formula, source, work of adhesion [J/m²]
"Al2O3 (liquid metal, at metal's melting point, with Au)", measured, 0.265
"Al2O3 (sapphire, liquid metal, in vacuum, with Au, 1373 K)", measured, 0.265